| composition | effective paramagnetic moment [μB], experimental |
|---|---|
| (Gd0.667Ce0.333)4(La0.334Ba0.333Sr0.333)4Cu6O18.8 (annealed in N2 at 700 C, non-superconducting, oxygen content after annealing not determined, for Gd) | 7.97 |
| Cu(NH3)4SO4(H2O) (for Cu) | 1.93 |